Cr2O3 (2p1/2, for Cr) by measurement -> core-level binding energy 586.3 eV
MoS2 (film, 3d5/2, sputtered film, C 1s at 284.8 eV, for Mo, 298 K) by measurement -> core-level binding energy 229 eV
Se (3s, for Se) by measurement -> core-level binding energy 232 eV
Os (4d3/2, for Os) by measurement -> core-level binding energy 293.1 eV
CdO (O 1s, average of database entries, for O) by measurement -> core-level binding energy 529.6 eV
TiO2 (Ti 2p, rounded value, for Ti) by measurement -> core-level binding energy 458 eV
CuAgSe (2p3/2, for Cu) by measurement -> core-level binding energy 932.3 eV
Fe (Fe 2p3/2, for Fe) by measurement -> core-level binding energy 706.8 eV
NiF2(H2O)4 (1s, C 1s = 285.0 eV reference, for F) by measurement -> core-level binding energy 684.9 eV
Ni0.5Mg0.5Fe2O4 (spinel, 2p3/2, for Ni) by measurement -> core-level binding energy 857.1 eV
Al (2s, for Al) by measurement -> core-level binding energy 117.9 eV
Nb (3p1/2, for Nb) by measurement -> core-level binding energy 376 eV
K3Rh(NO2)3Cl3 (1s, for N) by measurement -> core-level binding energy 404.3 eV
Ti0.97V0.03O2 (film, 2p3/2, oxygen-deficient film, resistivity 1e-2 ohm cm, for V) by measurement -> core-level binding energy 515 eV
KI (3s, for K) by measurement -> core-level binding energy 34 eV
LiNi0.79Co0.1Mn0.1Cr0.01O2 (2p3/2, fitted Mn2+ component, C 1s = 284.6 eV, for Mn) by measurement -> core-level binding energy 641 eV
ScP (Fm-3m, NaCl type, 2p3/2, for P) by measurement -> core-level binding energy 127.7 eV
CdS (film, cubic, 3d3/2, PEG-assisted nanocrystalline film, C 1s at 284.88 eV, for Cd) by measurement -> core-level binding energy 410.48 eV
CuWO4 (3d5/2, for W) by measurement -> core-level binding energy 1810.7 eV
Ca (2s, for Ca) by measurement -> core-level binding energy 438.8 eV
Pd0.246Ag0.754 (3d3/2, for Pd) by measurement -> core-level binding energy 340.1 eV
Co(NH3)6Cl3 (2p3/2, for Co) by measurement -> core-level binding energy 781.3 eV
As2S3 (3d, for As) by measurement -> core-level binding energy 43.5 eV
Tl (5d3/2, for Tl) by measurement -> core-level binding energy 14.5 eV
Li3PO4 (powder, β, 1s, C 1s at 284.7 eV, for Li) by measurement -> core-level binding energy 54.8 eV
Al (2p, no-loss line, for Al) by measurement -> core-level binding energy 73 eV
Na2MoO4(H2O)2 (3p3/2, referenced to C 1s = 290.0 eV, for Mo) by measurement -> core-level binding energy 404.3 eV
W (4d5/2, for W) by measurement -> core-level binding energy 246 eV
Zn (3d5/2, for Zn) by measurement -> core-level binding energy 10.1 eV
Eu (3d5/2, for Eu) by measurement -> core-level binding energy 1125.6 eV
Sn (3d3/2, for Sn) by measurement -> core-level binding energy 494 eV
Cr (3p, for Cr) by measurement -> core-level binding energy 42.2 eV